Reported measurements

| composition | resistivity [μΩ cm], lab-measured |
|---|---|
| Cu (hard-drawn high-conductivity copper) | 1.8 |
| TaSi2 (hexagonal) | 46 |
| V5Si3 (film, deposited film, may depend on deposition, 293 K) | 114.5 |
| Cu0.897Mn0.103 (293 K) | 33.4 |
| Zn (298 K) | 5.917 |
| Pd0.953Ru0.047 (composition converted from weight percent) | 24.2 |
| Au (electrical conductivity, 298 K) | 2.33 |
| Cu0.804Zn0.196 (20 wt% Zn, 293 K) | 5.3 |